{"formula": "K0.455Na0.545NbO3 (powder, orthorhombic)", "source": "experimental", "unit cell": "a = 5.627 Å, b = 3.939 Å, c = 5.67 Å"}
{"formula": "MnO(OH) (manganite)", "source": "experimental", "unit cell": "a = 8.86 Å, b = 5.24 Å, c = 5.7 Å"}
{"formula": "BaO2(H2O2) (monoclinic)", "source": "experimental", "unit cell": "a = 4.132 Å, b = 9.464 Å, c = 8.308 Å"}
{"formula": "Th (Im-3m, β, bcc, high-temperature phase, stable 1400-1750 C)", "source": "experimental", "unit cell": "a = 4.11 Å"}
{"formula": "FeAl2(SO4)4(H2O)22 (halotrichite)", "source": "experimental", "unit cell": "a = 6.195 Å, b = 24.26 Å, c = 21.26 Å"}
{"formula": "W2B5 (hexagonal)", "source": "experimental", "unit cell": "a = 2.98 Å, c = 13.87 Å"}
{"formula": "Mg2La4Ti3Si4O22 (perrierite)", "source": "experimental", "unit cell": "a = 13.818 Å, b = 5.677 Å, c = 11.787 Å"}
{"formula": "PtSn (P63/mmc, NiAs type (B8))", "source": "experimental", "unit cell": "a = 4.111 Å, c = 5.439 Å"}
{"formula": "LiNbO3 (film, strained film on c-plane sapphire, grown at 640 C, 298 K)", "source": "experimental", "unit cell": "c = 13.81 Å"}
{"formula": "Co2MnGa (Fm-3m, L21, 298 K)", "source": "experimental", "unit cell": "a = 5.77 Å"}
{"formula": "XeF6 (monoclinic, phase stable 18.6 to 49.47 C)", "source": "experimental", "unit cell": "a = 9.33 Å, c = 8.95 Å"}
{"formula": "Cs3Ir(NO2)6 (J2_1 or related cubic structure)", "source": "experimental", "unit cell": "a = 11.19 Å"}
{"formula": "Os2B3 (hexagonal)", "source": "experimental", "unit cell": "a = 2.91 Å, c = 12.91 Å"}
{"formula": "Ga13K3 (oC128)", "source": "experimental", "unit cell": "a = 6.441 Å, b = 16.143 Å, c = 28.404 Å"}
{"formula": "Ce0.24Au0.50In0.26 (Im-3m, α-Fe type)", "source": "experimental", "unit cell": "a = 3.544 Å"}
{"formula": "Al2O3 (corundum)", "source": "experimental", "unit cell": "a = 4.754 Å, c = 12.982 Å"}